Experimental results

FeCO3 (R-3c, siderite) | measured | shear modulus 51 GPa
SrCl2 (Fm-3m, fluorite, Hill average of single-crystal constants, 298 K) | measured | shear modulus 14.41 GPa
Cd (P63/mmc, hcp, approximate, 300 K) | measured | shear modulus 25 GPa
NaCl (isotropic average from single-crystal constants, 600 K) | measured | shear modulus 12.11 GPa
Ag3AsS3 (proustite, isotropic average, 298 K) | measured | shear modulus 11 GPa
Fe (average value for common material) | measured | shear modulus 80 GPa
Cu (fcc) | measured | shear modulus 44 GPa
BeO | measured | shear modulus 160 GPa
Ni (unmagnetised, soft, approximate value, 293 K) | measured | shear modulus 76 GPa
Fe0.978V0.022 (minor C, Si, Mn, 0.27% Ni impurities, 298 K) | measured | shear modulus 79.92 GPa
Fe (polycrystal, soft iron, 293 K) | measured | shear modulus 81 GPa
Sm | measured | shear modulus 19.5 GPa
V | measured | shear modulus 46.7 GPa
U (polycrystal, extruded in γ phase, tested at room temperature, 298 K) | measured | shear modulus 82.7 GPa
Al2O3 (polycrystal, 298 K) | measured | shear modulus 163 GPa
Ba8Al15Si31 (clathrate, sample A, 298 K) | measured | shear modulus 39.21 GPa
Cd (minimum over directions, along 30 deg from c) | measured | shear modulus 18.04 GPa
KCl (500 K) | measured | shear modulus 8.39 GPa
MgO (along [110], 298 K) | measured | shear modulus 121.9 GPa
ZrP2O7 (ceramic, about 96% dense, pressureless sintered) | measured | shear modulus 35 GPa
Fe (α, maximum over directions, along [100]) | measured | shear modulus 115.72 GPa
BeO (polycrystal average from single-crystal values, 298 K) | measured | shear modulus 159 GPa
Ti3GeC2 (P63/mmc) | measured | shear modulus 142 GPa
Mg2SiO4 (β-spinel) | measured | shear modulus 114 GPa